Experimental results

[experimental] SrO2(H2O2)2 (α, monoclinic): unit cell = a = 8.262 Å, b = 6.024 Å, c = 8.05 Å
[experimental] Y2Ru2O7 (pyrochlore): unit cell = a = 10.139 Å
[experimental] CaBe0.75Ge1.25 (P6/mmm, AlB2 type): unit cell = a = 4 Å, c = 4.34 Å
[experimental] Ni5P2 (hexagonal): unit cell = a = 6.608 Å, c = 24.634 Å
[experimental] NH4H2PO4 (I-42d, tetragonal): unit cell = c = 7.531 Å
[experimental] Cu2HgI4 (α (disordered zinc-blende-like), 363 K): unit cell = a = 6.103 Å
[experimental] K0.334Na0.666NbO3 (powder, orthorhombic): unit cell = a = 5.599 Å, b = 3.938 Å, c = 5.659 Å
[experimental] UO2.30 (Fm-3m, fluorite, U2O5 also present): unit cell = a = 5.43 Å